Reported measurements

compound	defect level above the valence band (experimental) [eV]
Si (donor 0/+, interstitial Fe paired with B, for Fe-B pair)	0.1
GaN (film, acceptor, thermal activation energy, p-type, for Mg)	0.16
Si (for Al-vacancy pair)	0.52
ZnSe (acceptor, Cr2+ to Cr1+, optical ionization energy including lattice relaxation, for Cr)	2.26